According to lab measurements, CaHPO4 (strong hydrogen bond, O-O 2.461 A, for O-H) has a bond length of 1.182 Å.

In the laboratory, BaCdSb2 (I4/mmm, SrZnBi2 type, for Cd-Sb) shows a bond length of 2.92 Å.

According to lab measurements, Os (P63/mmc, A3 (hcp), shorter of two near-neighbour distances, for Os-Os, 298 K) has a bond length of 2.675 Å.

According to lab measurements, MnP4 (P-1, 6L triclinic, metal-metal distance, one of two distinct, for Mn-Mn) has a bond length of 2.963 Å.

According to lab measurements, C (graphite, within layer, for C-C) has a bond length of 1.415 Å.

According to lab measurements, KHg(NCO)3 (Pnma, for Hg-N) has a bond length of 2.07 Å.

In the laboratory, LiGaBr3 (P21/m, for Ga-Ga) shows a bond length of 2.404 Å.

According to lab measurements, ThN (Fm-3m, NaCl type (B1), for Th-N) has a bond length of 2.583 Å.

In the laboratory, BeO (hexagonal, for Be-O) shows a bond length of 1.65 Å.

In the laboratory, SrBe3O4 (average in BeO3 groups, for Be-O) shows a bond length of 1.543 Å.

According to lab measurements, (NH4)2Cu(SO4)2(H2O)6 (P21/c, Tutton salt, shortest of three metal-water distances (M-O9), for Cu-O) has a bond length of 1.97 Å.

According to lab measurements, NbSe3 (P21/m, NbSe3 type, monoclinic, Nb III-Se(5), cap, for Nb-Se) has a bond length of 2.738 Å.